{"formula": "Ru (296 K)", "source": "experimental", "shear modulus [GPa]": 170}
{"formula": "BaF2 (Hill average of single-crystal elastic constants, 298 K)", "source": "experimental", "shear modulus [GPa]": 25}
{"formula": "Y2O3 (polycrystal, cubic, 298 K)", "source": "experimental", "shear modulus [GPa]": 65.5}
{"formula": "Na", "source": "experimental", "shear modulus [GPa]": 2.53}
{"formula": "Ta (Im-3m, bcc)", "source": "experimental", "shear modulus [GPa]": 68.6}
{"formula": "CdS (polycrystal, hexagonal, polycrystal average from single-crystal data, 293 K)", "source": "experimental", "shear modulus [GPa]": 15}
{"formula": "Ti (P63/mmc, α (hcp), 293 K)", "source": "experimental", "shear modulus [GPa]": 45.6}
{"formula": "ZrO2 (polycrystal, monoclinic, 1273 K)", "source": "experimental", "shear modulus [GPa]": 66.1}
{"formula": "Mg (polycrystal)", "source": "experimental", "shear modulus [GPa]": 17.651}
{"formula": "Ti3AlC2 (polycrystal, hot pressed, contains 4.2 wt% TiC)", "source": "experimental", "shear modulus [GPa]": 156.2}
{"formula": "VC0.84 (used for 600 C calculation)", "source": "experimental", "shear modulus [GPa]": 174.6}
{"formula": "Sn", "source": "experimental", "shear modulus [GPa]": 20}